Experimental results

When Na2SO4 (Fddd, at 589 nm, thenardite, least principal value, 298 K) is measured, the refractive index is 1.471. Researchers measured Ge (near bandgap wavelength, 298 K) and found that its refractive index is 4. When YbF3 (film, at 10000 nm, e-beam evaporated) is measured, the refractive index is 1.48. Researchers measured CoCO3 (at 589 nm, spherocobaltite, along c) and found that its refractive index is 1.6. Researchers measured InAs (F-43m, sphalerite, average between LO phonon and gap (n infinity), 298 K) and found that its refractive index is 3.5. When SrAl2Si2O8 (at 589 nm, synthetic fibres, feldspar structure uncertain, greatest principal value) is measured, the refractive index is 1.586. When AgBr (bromirite) is measured, the refractive index is 2.253. When BaZrSi3O9(H2O)3 (at 589 nm, komkovite, in the basal plane) is measured, the refractive index is 1.671. When Ca(H2PO4)2(H2O) (P-1, at 610 nm, middle principal value) is measured, the refractive index is 1.515. Researchers measured Ag (at 600 nm, 300 K) and found that its refractive index is 0.05. When CuFe2(SO4)4(H2O)6 (P21/c, at 589 nm, ransomite, middle principal value) is measured, the refractive index is 1.643. Researchers measured LiNbO3 (at 780 nm, congruent, as-grown, along c, 298 K) and found that its refractive index is 2.18. When LiTaO3 (film, at 800 nm, epitaxial, along c) is measured, the refractive index is 2.16. When LiTaO3 (at 633 nm, interpolated in wavelength from measured data, in the basal plane, 298 K) is measured, the refractive index is 2.177. When BaSi2Al2O8 (at 589 nm, uniaxial form, along c) is measured, the refractive index is 1.5712. When La2O3 (film, sol-gel coating) is measured, the refractive index is 1.78.